Experimental results

compound	exciton binding energy (measured) [meV]
GaP	22
Cu2O (Pn-3m, cuprite)	150
AlN	60
Ga0.47In0.53As	2.7
TlBr (Pm-3m, CsCl structure, indirect X6+ x R6- exciton, 1s, 4.2 K)	19
GaN (P63mc, wurtzite)	26
CdS	28
ZnSe (F-43m, zincblende)	21
AlN (P63mc, film, wurtzite, c-plane film on SiC, from fit of ordinary dielectric function, 295 K)	57
GaAs (F-43m, zincblende, exciton Rydberg)	4.6
MoS2	50
Re6Se8Cl2 (exfoliated multilayer flakes, about 15 nm thick)	100
ZnO (P63mc, zincite, B valence band, 15 to 300 K)	68
AgCl (indirect exciton, n=1)	47
GaN	25
SiC (P63mc, 4H, from fit of indirect absorption edge, 75 K)	30
AlAs (F-43m, zincblende)	18
ZnP2 (monoclinic, E parallel a, series A, from n = 2 and 3, along a, 4.2 K)	35
GaN (P63mc, film, wurtzite, approximate)	30
GaAs (bulk, approximate value)	4.2
ZnSe (bulk)	20
CdS (bulk)	27
CuBr (F-43m, zincblende, Z1,2 exciton, gap minus n=1 energy, 4 K)	108
GaN (P63mc, wurtzite)	24